Values from experiment

TiS (hexagonal, 298 K) | experimental | standard entropy 56.5 J/(mol K)
Tl6SI4 (298 K) | experimental | standard entropy 672 J/(mol K)
GaS (P63/mmc, 298.15 K) | experimental | standard entropy 57.7 J/(mol K)
NaAlSiO4 (P63, nepheline, 298.15 K) | experimental | standard entropy 124.3 J/(mol K)
TeO2 (298 K) | experimental | standard entropy 74.057 J/(mol K)
As4O6 (monoclinic, 298.15 K) | experimental | standard entropy 234.3 J/(mol K)
Cd (298 K) | experimental | standard entropy 51.75 J/(mol K)
Nb | experimental | standard entropy 37 J/(mol K)
Fe2N (orthorhombic, 298 K) | experimental | standard entropy 101.2 J/(mol K)
Pb(IO3)2 | experimental | standard entropy 323 J/(mol K)
TiBr4 (298.15 K) | experimental | standard entropy 243.6 J/(mol K)
B (hexagonal, 298 K) | experimental | standard entropy 5.9 J/(mol K)
Ag3AsO4 (P-43n, 298 K) | experimental | standard entropy 275.8 J/(mol K)
Na5Al3F14 (P4/mnc, chiolite, 298.15 K) | experimental | standard entropy 483.54 J/(mol K)
PrO2 (298 K) | experimental | standard entropy 79.914 J/(mol K)
NiTe (298 K) | experimental | standard entropy 80.1 J/(mol K)